composition, source, heat of adsorption [eV]
"W ((112) face, single adatom binding energy, derived from desorption field relative to W adatom, for Rh)", measured, 3.5